Reported measurements

Experiment gives CsBr (4p3/2, for Cs) a core-level binding energy of 158.6 eV.
Experiments find that As (3d, for As) has a core-level binding energy of 42 eV.
Experiments find that PbCrO4 (4f7/2, for Pb) has a core-level binding energy of 138.3 eV.
Experiments find that Pt (3p3/2, for Pt) has a core-level binding energy of 2646 eV.
Experiments find that Pt(NH3)2(NO2)2 (Pt 4f7/2, for Pt) has a core-level binding energy of 73.9 eV.
Experiments find that SnO2 (Sn 3d5/2, Sn4+ component, Pt-doped sensor surface, for Sn) has a core-level binding energy of 486.7 eV.
Experiments find that FeS1.32Se0.11 (powder, Se 3d, Se2- component, lower-energy peak of two, for Se) has a core-level binding energy of 55.2 eV.
Experiment gives Ca (3s, relative to Fermi level, for Ca) a core-level binding energy of 44.2 eV.
Experiment gives CsI (4p3/2, for Cs) a core-level binding energy of 160.6 eV.
Experiments find that MoS2 (film, 2p3/2, on epitaxial graphene/SiC, for S) has a core-level binding energy of 162.5 eV.
Experiments find that BaTiO3 (powder, tetragonal, O 1s, lowest-energy fitted component, assigned to lattice O2-, for O) has a core-level binding energy of 528.48 eV.
Experiments find that Sb2O5 (3d3/2, for Sb) has a core-level binding energy of 540.2 eV.
Experiment gives KCl (2s, for Cl) a core-level binding energy of 269.4 eV.
Experiment gives SiO2 (O 1s, for O) a core-level binding energy of 533 eV.
Experiment gives Si (2p, free Si at annealed Ti/Si3N4 interface, for Si) a core-level binding energy of 99.2 eV.
Experiments find that Ge (L2 (2p1/2), for Ge) has a core-level binding energy of 1249 eV.